formula, source, unit cell
As, measured, "a = 3.76 Å, c = 10.54 Å"
Na2Ni2TeO6 (P63/mcm), measured, "a = 5.2 Å, c = 11.14 Å"